Laboratory data

Task: give the experimental result for HgS (metacinnabar, 298.15 K).
Answer: formation enthalpy -53.6 kJ/mol